Values from experiment

Bi2O3 by measurement -> melting point 830 °C
Xe (solid, triple point, at 612.2 Torr) by measurement -> melting point -111.8 °C
(SrSO4)2(Na2SO4)3 by measurement -> melting point 965 °C
B13C2 by measurement -> melting point 2490 °C
ZnSiP2 (or peritectic or liquidus temperature) by measurement -> melting point 1360 °C
CrCl3 (above the 1 atm sublimation temperature) by measurement -> melting point 1152 °C
SiO2 (high cristobalite) by measurement -> melting point 1713 °C
Gd2O3 (cubic) by measurement -> melting point 2330 °C
MoS2 (molybdenite) by measurement -> melting point 1750 °C
Si by measurement -> melting point 1413 °C
PbIn2S4 (congruent) by measurement -> melting point 930 °C
SbBr3 (orthorhombic) by measurement -> melting point 95 °C
ErSnTe2 (orthorhombic, incongruent) by measurement -> melting point 845 °C
Y2O3 (ceramic, bcc, 99.8% pure) by measurement -> melting point 2410 °C
ReF6 (cubic) by measurement -> melting point 18.5 °C
Ce3S4 by measurement -> melting point 2100 °C
Mn3O4 by measurement -> melting point 1564 °C
SrTiO3 (perovskite) by measurement -> melting point 2050 °C
Na4Zr2(SiO4)3 by measurement -> melting point 1540 °C
AgInSnSe4 (tetragonal, incongruent) by measurement -> melting point 587 °C
Zn(NO3)2(H2O)6 (tetragonal) by measurement -> melting point 36.4 °C
Ti2Ni (incongruent, to liquid and TiNi) by measurement -> melting point 984 °C
Na3Sb by measurement -> melting point 856 °C
KTaO3 by measurement -> melting point 1357 °C
TlVO3 by measurement -> melting point 424 °C
Rb2BeF4 by measurement -> melting point 800 °C
Ba2.67La0.33Sn0.67Bi2.33Se8 (orthorhombic) by measurement -> melting point 857 °C
AgF (Fm-3m, NaCl type) by measurement -> melting point 435 °C
ScRu2 (P63/mmc, MgZn2 type) by measurement -> melting point 1840 °C
MoO3 (rhombic (molybdite)) by measurement -> melting point 795 °C
W by measurement -> melting point 3445 °C
SiCl4 by measurement -> melting point -67.7 °C